{"formula": "Co (P63/mmc, hcp, 373 K)", "source": "experimental", "elastic constant C44 [GPa]": 73}
{"formula": "GdB6 (200 K)", "source": "experimental", "elastic constant C44 [GPa]": 42}
{"formula": "CaF2 (Fm-3m, fluorite, adiabatic, 295.5 K)", "source": "experimental", "elastic constant C44 [GPa]": 33.8}
{"formula": "TiO2 (tetragonal, 298 K)", "source": "experimental", "elastic constant C44 [GPa]": 124}
{"formula": "PbMg0.2233Nb0.4467Ti0.33O3 (domain-engineered multidomain, (001) cut, macroscopic 4mm, 298 K)", "source": "experimental", "elastic constant C44 [GPa]": 69}
{"formula": "Mo (273 K)", "source": "experimental", "elastic constant C44 [GPa]": 109.2}
{"formula": "Gd (P63/mmc, hcp, 298 K)", "source": "experimental", "elastic constant C44 [GPa]": 20.7}
{"formula": "RbI (cubic, 300 K)", "source": "experimental", "elastic constant C44 [GPa]": 2.77}
{"formula": "Mg (P63/mmc, hcp, 298 K)", "source": "experimental", "elastic constant C44 [GPa]": 16.39}
{"formula": "H2O (ice, hexagonal, 270 K)", "source": "experimental", "elastic constant C44 [GPa]": 2.96}
{"formula": "PbMoO4", "source": "experimental", "elastic constant C44 [GPa]": 26.7}
{"formula": "CsBr (cubic, 298 K)", "source": "experimental", "elastic constant C44 [GPa]": 7.5}
{"formula": "MgO (periclase, 293 K)", "source": "experimental", "elastic constant C44 [GPa]": 157.5}
{"formula": "NH4Al(SeO4)2(H2O)12 (alum)", "source": "experimental", "elastic constant C44 [GPa]": 7.52}
{"formula": "TlBr (700 K)", "source": "experimental", "elastic constant C44 [GPa]": 3.75}
{"formula": "CaF2 (293 K)", "source": "experimental", "elastic constant C44 [GPa]": 34.13}